Laboratory data

By experiment, one obtains for KBr (along [100]) a longitudinal speed of sound of 3.5 km/s.
Measurements on Mo yield a longitudinal speed of sound of 6.5 km/s.
Measurements on Cu yield a longitudinal speed of sound of 4.4 km/s.
By experiment, one obtains for RbC24 (stage 2, along c, 298 K) a longitudinal speed of sound of 4.1 km/s.